Experimental results

According to lab measurements, MnS (at 589 nm, hexagonal, average over directions) has a refractive index of 2.45.
According to lab measurements, Na3MgCl(CO3)2 (northupite, Tl line) has a refractive index of 1.518.
In the laboratory, Na3Fe(SO4)3(H2O)3 (P-3, at 589 nm, ferrinatrite, in the basal plane) shows a refractive index of 1.556.
In the laboratory, Na3PO4(H2O)12 (at 589 nm, trigonal, single index listed) shows a refractive index of 1.4458.
In the laboratory, Sb5O7I (P21/c, 2MC (alpha), n1, first main vibration direction in the a-c plane) shows a refractive index of 2.25.
In the laboratory, CaSO4 (at 589 nm, orthorhombic, least principal value, 298 K) shows a refractive index of 1.5698.
According to lab measurements, PbF2 (Pnma, at 589 nm, PbCl2 type, middle principal value) has a refractive index of 1.844.
In the laboratory, BaSO4 (at 589 nm, barite, single value for anisotropic crystal) shows a refractive index of 1.64.
In the laboratory, NaAlSi3O8 (at 589 nm, albite, least principal value) shows a refractive index of 1.5287.
In the laboratory, SiO2 (amorphous, approximate, over main infrared transmission range) shows a refractive index of 1.46.
According to lab measurements, Pb(UO2)2(PO4)2(H2O)2 (at 589 nm, przhevalskite, least principal value) has a refractive index of 1.739.
In the laboratory, AgI (at 589 nm, iodyrite, least principal value) shows a refractive index of 2.21.
According to lab measurements, Na4Al3Si3O12Cl (at 589 nm, sodalite) has a refractive index of 1.48.
In the laboratory, Al2O3 (at 589.3 nm, along c, 297 K) shows a refractive index of 1.76.
In the laboratory, AgCN (R3m, at 589 nm, trigonal, along c) shows a refractive index of 1.94.
In the laboratory, CaAl2Si7O18(H2O)6 (at 589 nm, heulandite, least principal value) shows a refractive index of 1.498.
According to lab measurements, FeCO3 (R-3c, at 671 nm, siderite, natural crystal, about 1% MnO, in the basal plane) has a refractive index of 1.8647.
In the laboratory, BeAl2O4 (at 589 nm, chrysoberyl, mean index) shows a refractive index of 1.74.
In the laboratory, Si (at 1e+06 nm, at 300 GHz, partly sample-dependent) shows a refractive index of 3.43.
In the laboratory, BaS (Fm-3m, at 589 nm, B1, rock salt) shows a refractive index of 2.155.
According to lab measurements, CaWO4 (at 589 nm, scheelite, in the basal plane) has a refractive index of 1.9185.
In the laboratory, ZrO2 (at 643.847 nm, cubic, yttria-stabilised cubic zirconia, 298 K) shows a refractive index of 2.1503.
In the laboratory, MgFe(SO4)2(OH)(H2O)7 (at 589 nm, botryogen, least principal value) shows a refractive index of 1.523.
According to lab measurements, SrSO4 (at 656 nm, celestine, least principal value, 293 K) has a refractive index of 1.6195.